Reported measurements

In the laboratory, Fe (Im-3m, bcc, small applied field, 835 K) shows a saturation magnetisation of 1.5 T.

According to lab measurements, CuFe2O4 (spinel, depends on heat treatment, 298 K) has a saturation magnetisation of 0.17 T.

According to lab measurements, NiFe1.81Al0.19O4 (polycrystal, 298 K) has a saturation magnetisation of 0.2 T.

In the laboratory, Fe72Y6B22 (amorphous) shows a saturation magnetisation of 1.5 T.

In the laboratory, Ba4Zn2Fe36O60 (U-type hexaferrite, 300 K) shows a saturation magnetisation of 0.37 T.

In the laboratory, Gd0.25Co0.75 (amorphous, 0 K) shows a saturation magnetisation of 0.39 T.

According to lab measurements, Ni0.388Fe0.612 (saturation induction, technical alloy) has a saturation magnetisation of 1.5 T.

According to lab measurements, Co (P63/mmc, hcp) has a saturation magnetisation of 1.8 T.

In the laboratory, (MnO)32(ZnO)17(Fe2O3)51 (ceramic, saturation flux density) shows a saturation magnetisation of 0.42 T.

In the laboratory, MnZn(Fe2O4)2 (Ferroxcube ferrite, nominal composition) shows a saturation magnetisation of 0.34 T.

In the laboratory, Co2MnAl (Pm-3m, film, B2, 298 K) shows a saturation magnetisation of 0.7 T.

In the laboratory, Mg1.0Mn0.1Al0.2Fe1.70O4 (ceramic, 298 K) shows a saturation magnetisation of 0.14 T.